Measured properties

| compound | density [g/cm³], experimental |
|---|---|
| Cd(OH)2 | 4.79 |
| PbO2 (293 K) | 9.643 |
| MnO(OH) (manganite) | 4.34 |
| Na7Ca(AlSiO4)6(CO3)1.4(H2O)2 (P63, cancrinite) | 2.43 |